{"formula": "Ca2FeAl2(SiO4)(Si2O7)O(OH) (epidote)", "source": "lab-measured", "birefringence": 0.045}
{"formula": "Tl2Mg(SO4)2(H2O)6 (at 589 nm, monoclinic Tutton's salt)", "source": "lab-measured", "birefringence": 0.0244}
{"formula": "MgB3O3(OH)5(H2O)5 (at 589 nm, kurnakovite)", "source": "lab-measured", "birefringence": 0.03}
{"formula": "CaSO4 (at 589 nm, anhydrite, maximum birefringence)", "source": "lab-measured", "birefringence": 0.043}